ZrO2 (tetragonal, face-centred (fluorite-like) cell, 1425 K) | lab-measured | unit cell a = 5.15 Å, c = 5.27 Å
Ba6MgMn4O15 (modulated BaNiO3-related, modulated structure with two c-axis subcell repeats) | lab-measured | unit cell a = 10.04 Å
KCa4Si8O20(OH)(H2O)8 (P4/mnc, hydroxyapophyllite) | lab-measured | unit cell a = 8.98 Å, c = 15.88 Å
CaMgSi2O6 (diopside) | lab-measured | unit cell a = 9.75 Å, b = 8.93 Å, c = 5.25 Å
PbSeO3 (molybdomenite, monoclinic) | lab-measured | unit cell b = 5.48 Å
BaMg2 (P63/mmc, C14) | lab-measured | unit cell a = 6.64 Å, c = 10.66 Å
Ti0.15Tc0.85 (I-43m, χ (αMn type), annealed at 1500 °C) | lab-measured | unit cell a = 9.51 Å
Ti3Se4 (Cr3Se4 type) | lab-measured | unit cell a = 6.35 Å
Fe5(H2O)4(PO4H)2(PO4)2 (hureaulite) | lab-measured | unit cell a = 17.49 Å, b = 9.02 Å, c = 9.34 Å
KAlSi3O8 (microcline, 298 K) | lab-measured | unit cell a = 8.58 Å, b = 12.97 Å, c = 7.22 Å
Zr (298 K) | lab-measured | unit cell a = 3.23 Å, c = 5.15 Å
Zr2Si (D8_8 or C16) | lab-measured | unit cell a = 6.56 Å
Os (P63/mmc, hcp, 298 K) | lab-measured | unit cell a = 2.74 Å, c = 4.32 Å
KAlSi3O8 (powder, sanidine) | lab-measured | unit cell a = 8.6 Å, b = 13.01 Å, c = 7.18 Å
TaS2 (P-3m1, CdI2 type (C6)) | lab-measured | unit cell c = 5.91 Å
Nb44Ni30Al12C14 (Fd-3m, eta (filled Ti2Ni type)) | lab-measured | unit cell a = 11.55 Å
Ni(OH)1.32Cl0.68 (P-3m1, C6 type) | lab-measured | unit cell a = 3.19 Å, c = 5.55 Å
Gd (P63/mmc, hcp) | lab-measured | unit cell a = 3.64 Å, c = 5.78 Å
Li2AuSb (fcc, 16 atoms per cell) | lab-measured | unit cell a = 6.44 Å
Ni9Bi2S8 (P4/mmm, bismutohauchecornite) | lab-measured | unit cell a = 7.37 Å
NaClO3 (powder, 522 K) | lab-measured | unit cell a = 6.65 Å
WO3 (triclinic, phase stable 233 to 290 K) | lab-measured | unit cell a = 7.3 Å, b = 7.52 Å, c = 7.69 Å
Ca10.5(VO4)7 (R3c, powder, whitlockite type) | lab-measured | unit cell a = 10.79 Å, c = 37.92 Å
Lu (P63/mmc, hcp, 298 K) | lab-measured | unit cell a = 3.51 Å, c = 5.55 Å
Ca4(OH)2Si6O15(H2O)3 (gyrolite) | lab-measured | unit cell a = 9.72 Å, c = 132.8 Å
RhVO4 (P42/mnm, rutile type) | lab-measured | unit cell a = 4.62 Å, c = 2.93 Å
Fe (Fm-3m, fcc (γ-Fe), phase stable above 912 °C, temperature unclear) | lab-measured | unit cell a = 3.65 Å
Ce3Cl(SiS4)2 (monoclinic) | lab-measured | unit cell a = 15.59 Å
Co(NH3)6(BF4)3 | lab-measured | unit cell a = 11.21 Å
Mn8S2Be6Si6O24 (P-43n, helvite) | lab-measured | unit cell a = 8.29 Å
YTiO3 (GdFeO3-type orthorhombic perovskite, 298 K) | lab-measured | unit cell a = 5.34 Å, b = 5.69 Å, c = 7.61 Å
C24HF2(H2F2)2 (first-stage graphite intercalation compound, stacking repeat distance) | lab-measured | unit cell c = 8.08 Å